Measured properties

| formula | electron mobility [cm²/(V s)], measured |
|---|---|
| GaSb (F-43m, zincblende, donor density about 1e15 cm-3, 300 K) | 5000 |